- Ag0.949Pd0.051 (polycrystal, 293 K): resistivity (experimental) 3.7 μΩ cm
- Ti (298 K): resistivity (experimental) 47 μΩ cm
- Au0.265Pd0.735 (300 K): resistivity (experimental) 25.42 μΩ cm
- TiN (ceramic): resistivity (experimental) 40 μΩ cm
- Sb: resistivity (experimental) 39.18 μΩ cm
- Cu0.9892Ni0.0108 (273 K): resistivity (experimental) 2.71 μΩ cm
- Rb (solid, extrapolated to melting point): resistivity (experimental) 12 μΩ cm
- Pd76Cu6Si18 (amorphous, metallic glass, 300 K): resistivity (experimental) 81 μΩ cm
- Pt (100 K): resistivity (experimental) 2.804 μΩ cm
- Tl (ideal, residual resistivity subtracted, 80 K): resistivity (experimental) 3.6 μΩ cm
- In (polycrystal, 298 K): resistivity (experimental) 9.06 μΩ cm
- Cd (conductivity, wire, 291 K): resistivity (experimental) 7.547 μΩ cm
- Nb0.75Zr0.25 (polycrystal, alloy wire, 273 K): resistivity (experimental) 38 μΩ cm
- TiN (face-centred cubic, 298 K): resistivity (experimental) 25 μΩ cm
- Cu (standard value for cable conductors, 293 K): resistivity (experimental) 1.7241 μΩ cm
- Sn (293 K): resistivity (experimental) 12.9 μΩ cm